Reported measurements

| compound | unit cell, experimental |
|---|---|
| Ca0.835Mg0.67Al10.33O17 (β''-Al2O3) | a = 5.613 Å, c = 33.27 Å |
| Ce2Ni2.15Al0.85 (Mo2NiB2 type) | a = 5.331 Å, b = 8.413 Å, c = 4.241 Å |
| Ca10(AsO4)6Cl2 (apatite) | a = 10.04 Å, c = 6.83 Å |
| NiSi (orthorhombic) | a = 5.62 Å, b = 5.18 Å, c = 3.34 Å |
| Bi3Fe5O12 (Ia-3d, garnet) | a = 12.623 Å |
| CoCs3Cl5 (I4/mcm, tetragonal) | a = 9.22 Å, c = 14.55 Å |
| Ba(Pr0.5Pa0.5)O3 (Fm-3m, (NH4)3FeF6 type ordered perovskite) | a = 8.862 Å |
| Hf (hexagonal, 293 K) | a = 3.188 Å, c = 5.042 Å |
| In6Sn8S19 (monoclinic) | a = 29.253 Å, b = 3.819 Å, c = 15.528 Å |
| Ca4Y6(SiO4)6(OH)2 (P63/m, apatite) | a = 9.4 Å, c = 6.81 Å |
| MnAlGe | c = 5.933 Å |
| Ti2ZrHf0.5VNb0.5Al (Pm-3m, polycrystal, B2, as-cast, arc-melted) | a = 3.302 Å |
| Y3Fe5O12 (Ia-3d, garnet, 0 K) | a = 12.376 Å |
| NbP (β, tetragonal) | a = 3.325 Å, c = 11.38 Å |
| Mg3P2 (Ia-3, D5_3) | a = 12.01 Å |
| Sr (Fm-3m, fcc, 298 K) | a = 6.05 Å |
| Li0.5La0.5WO4 (I41/a, scheelite) | a = 5.335 Å, c = 11.63 Å |
| Fe4N (γ', precipitates in nitrided R9 steel surface) | a = 3.795 Å |
| FeCl3 (fcc, metastable form, 160-260 K) | a = 9.46 Å |
| Na2Mg3Fe2Si8O22(OH)2 (magnesioriebeckite) | a = 9.76 Å, b = 17.97 Å, c = 5.31 Å |
| Ce(TiO3)2 (perovskite) | a = 3.83 Å |
| Ti2GeC (211 MAX phase) | a = 3.07 Å, c = 12.93 Å |
| CaMoO3 (orthorhombic perovskite) | a = 5.45 Å, b = 5.58 Å, c = 7.77 Å |
| YbAl3(BO3)4 | a = 9.251 Å, c = 7.189 Å |